{"formula": "NaF (isothermal, 298 K)", "source": "lab-measured", "bulk modulus [GPa]": 46.48}
{"formula": "Si (cubic, 298 K)", "source": "lab-measured", "bulk modulus [GPa]": 97.89}
{"formula": "Ni (Fm-3m, fcc)", "source": "lab-measured", "bulk modulus [GPa]": 180}
{"formula": "Ca3Cr2Si3O12 (uvarovite, garnet, adiabatic, 298 K)", "source": "lab-measured", "bulk modulus [GPa]": 162}
{"formula": "LiCl", "source": "lab-measured", "bulk modulus [GPa]": 32.4}
{"formula": "KBr (zero-temperature value, 0 K)", "source": "lab-measured", "bulk modulus [GPa]": 17.6}
{"formula": "Ti3SiC2", "source": "lab-measured", "bulk modulus [GPa]": 190}
{"formula": "Mg2SiO4 (γ-spinel, adiabatic)", "source": "lab-measured", "bulk modulus [GPa]": 184}
{"formula": "CaMg0.3Fe0.7(CO3)2 (ankerite, isothermal, pressure derivative assumed 4)", "source": "lab-measured", "bulk modulus [GPa]": 91}
{"formula": "Al", "source": "lab-measured", "bulk modulus [GPa]": 75.2}
{"formula": "FeCO3 (R-3c, siderite)", "source": "lab-measured", "bulk modulus [GPa]": 117}
{"formula": "RbI (Fm-3m, rock salt, isothermal, 295 K)", "source": "lab-measured", "bulk modulus [GPa]": 10.52}
{"formula": "Gd3Ga5O12 (garnet, from single-crystal stiffnesses, 298 K)", "source": "lab-measured", "bulk modulus [GPa]": 172}
{"formula": "MgAl2O4 (Fd-3m, spinel, sample density 3.510 g/cm3, 98% of X-ray density, 298 K)", "source": "lab-measured", "bulk modulus [GPa]": 217.3}
{"formula": "PON (cristobalite-type, fourth-order Birch-Murnaghan fit to 55 GPa, 298 K)", "source": "lab-measured", "bulk modulus [GPa]": 59.8}
{"formula": "Be (hcp)", "source": "lab-measured", "bulk modulus [GPa]": 115}
{"formula": "CoO (Fm-3m, halite)", "source": "lab-measured", "bulk modulus [GPa]": 191}
{"formula": "SrSe (Fm-3m, rock-salt)", "source": "lab-measured", "bulk modulus [GPa]": 43}
{"formula": "RbF", "source": "lab-measured", "bulk modulus [GPa]": 27.7}
{"formula": "Al (approximate rounded value)", "source": "lab-measured", "bulk modulus [GPa]": 75}
{"formula": "Hf0.9Y0.2O2.1 (Fm-3m, fluorite, adiabatic, from single-crystal constants, 298 K)", "source": "lab-measured", "bulk modulus [GPa]": 226.3}
{"formula": "SiO2 (quartz, isothermal, third-order Birch-Murnaghan equation of state)", "source": "lab-measured", "bulk modulus [GPa]": 37.12}
{"formula": "Pb (fcc)", "source": "lab-measured", "bulk modulus [GPa]": 46}
{"formula": "CaO (lime, periclase group, adiabatic)", "source": "lab-measured", "bulk modulus [GPa]": 105.9}